Values from experiment

## Mg (293 K)
Lab-measured results
heat capacity: 24.62 J/(mol K)

## MoO3 (Pnma, orthorhombic, 298 K)
Lab-measured results
heat capacity: 75 J/(mol K)

## Gd3Sc2Ga3O12
Lab-measured results
heat capacity: 386 J/(mol K)

## Pb (cubic, 298 K)
Lab-measured results
heat capacity: 26.44 J/(mol K)

## Al (mean over range, 273 to 373 K)
Lab-measured results
heat capacity: 24.7 J/(mol K)

## NiCO3 (298.15 K)
Lab-measured results
heat capacity: 86.2 J/(mol K)

## KOH (monoclinic, 298 K)
Lab-measured results
heat capacity: 64.894 J/(mol K)

## SiO2 (amorphous, fused silica, 300 K)
Lab-measured results
heat capacity: 44.4 J/(mol K)

## CdO
Lab-measured results
heat capacity: 43.43 J/(mol K)

## SiO2 (P42/mnm, stishovite, assessed from experimental data, 298 K)
Lab-measured results
heat capacity: 42.2 J/(mol K)

## GdI3 (298.15 K)
Lab-measured results
heat capacity: 98.6 J/(mol K)

## Ag (listed as constant-volume value, 298 K)
Lab-measured results
heat capacity: 24.8 J/(mol K)

## Ni (polycrystal)
Lab-measured results
heat capacity: 27 J/(mol K)

## Al
Lab-measured results
heat capacity: 23.72 J/(mol K)

## HgI2 (red, 298 K)
Lab-measured results
heat capacity: 77.75 J/(mol K)

## Be (P63/mmc, hcp, 298 K)
Lab-measured results
heat capacity: 16.96 J/(mol K)

## CsBr (Pm-3m, bcc, 298 K)
Lab-measured results
heat capacity: 52.9 J/(mol K)

## Ta2O5
Lab-measured results
heat capacity: 131.48 J/(mol K)

## SiC (hexagonal, 300 K)
Lab-measured results
heat capacity: 27.6 J/(mol K)

## Zr (mean over range, 273 to 373 K)
Lab-measured results
heat capacity: 26.5 J/(mol K)

## Fe2O3 (hematite)
Lab-measured results
heat capacity: 109.9 J/(mol K)

## Gd3Sc2Ga3O12 (Ia-3d, garnet)
Lab-measured results
heat capacity: 434 J/(mol K)

## P (white, 298 K)
Lab-measured results
heat capacity: 23.83 J/(mol K)

## Si (298 K)
Lab-measured results
heat capacity: 20.46 J/(mol K)

## Rb (Im-3m, bcc, 293 K)
Lab-measured results
heat capacity: 30.5 J/(mol K)

## BeO (ceramic, 99.5% BeO)
Lab-measured results
heat capacity: 27.2 J/(mol K)

## GaN (298 K)
Lab-measured results
heat capacity: 35.4 J/(mol K)

## Zr (P63/mmc, hcp, 298 K)
Lab-measured results
heat capacity: 25.4 J/(mol K)

## HgS (α (cinnabar), 298 K)
Lab-measured results
heat capacity: 48.8 J/(mol K)

## UO2F2 (R-3m, 298.15 K)
Lab-measured results
heat capacity: 103.2 J/(mol K)

## Li2SO4
Lab-measured results
heat capacity: 118 J/(mol K)

## LiF (298.15 K)
Lab-measured results
heat capacity: 44.7 J/(mol K)